Values from experiment

Measurements on MnO2 (P42/mnm, pyrolusite (rutile type)) yield a density of 5.3 g/cm³. Measurements on SiO2 (amorphous, film, dry thermal oxide) yield a density of 2.3 g/cm³. Measurements on CuI (cubic) yield a density of 5.6 g/cm³. By experiment, one obtains for Cd4SiS6 (monoclinic, calculated from lattice parameters) a density of 4.4 g/cm³. Measurements on BaFe12O19 yield a density of 5.3 g/cm³. Measurements on CdYb2S4 (Fd-3m, spinel) yield a density of 5.8 g/cm³. Measurements on NaPO3 (P21/c, Kurrol's salt, monoclinic) yield a density of 2.5 g/cm³. Measurements on Cu2FeSnS4 (I-42m, stannite, calculated from X-ray cell) yield a density of 4.4 g/cm³. By experiment, one obtains for Mn26.95Pd50.05P23 (amorphous) a density of 8.6 g/cm³. Measurements on ZnAl2Te4 (defect chalcopyrite, structure assignment marked uncertain) yield a density of 5 g/cm³. Measurements on Cu (native copper) yield a density of 8.9 g/cm³. Measurements on Hg3S2F2 (cubic) yield a density of 8.6 g/cm³. Measurements on NaAlSi3O8 (low albite, natural, 98.5% Ab) yield a density of 2.6 g/cm³. By experiment, one obtains for Si3N4 (ceramic, approximate, fully dense bearing-grade ceramic with sintering additives) a density of 3.2 g/cm³. Measurements on HAl(UO2)4(PO4)4(H2O)16 (sabugalite, tetragonal, calculated from X-ray cell) yield a density of 3.2 g/cm³. Measurements on CaMg2Cl6(H2O)12 (tachyhydrite) yield a density of 1.7 g/cm³.